[lab-measured] Bi2Te3 (R-3m, tetradymite): hole mobility = 510 cm²/(V s)
[lab-measured] PbTe (fcc, 300 K): hole mobility = 750 cm²/(V s)
[lab-measured] Si (high purity): hole mobility = 430 cm²/(V s)
[lab-measured] GeSe (orthorhombic): hole mobility = 70 cm²/(V s)